- CdCl2 (3d5/2, for Cd): core-level binding energy (measured) 405.5 eV
- Al(OH)3 (P21/c, gibbsite, O 1s, for O): core-level binding energy (measured) 533 eV
- U (4p3/2, relative to Fermi level, for U): core-level binding energy (measured) 1045 eV
- MgO (film, 1s, surface layer on Mg alloy, for O): core-level binding energy (measured) 530.7 eV
- Eu (3d5/2, scale normalized to Eu2O3 at 1136.3 eV, for Eu): core-level binding energy (measured) 1126.7 eV
- Mn (3p, for Mn): core-level binding energy (measured) 47.2 eV
- CuO (2p3/2, for Cu, 300 K): core-level binding energy (measured) 933.7 eV
- K2PtBr6 (4f7/2, for Pt): core-level binding energy (measured) 75.8 eV
- NiO (Ni 2p3/2, referenced to Au 4f 84.0 eV, for Ni): core-level binding energy (measured) 854 eV
- (NH4)2SO4 (1s, for N): core-level binding energy (measured) 401.5 eV
- Dy (4d3/2, for Dy): core-level binding energy (measured) 153.6 eV
- Ti (Ti 2p, metallic Ti, for Ti): core-level binding energy (measured) 453.8 eV
- Na2TeO4 (3p3/2, for Te): core-level binding energy (measured) 824 eV
- FeS2 (S 2p, C 1s = 285 eV reference, for S): core-level binding energy (measured) 163.1 eV
- Ga2O3 (powder, 3p1/2, C 1s at 284.6 eV, for Ga): core-level binding energy (measured) 108.9 eV
- Ga (3d3/2, for Ga): core-level binding energy (measured) 18.7 eV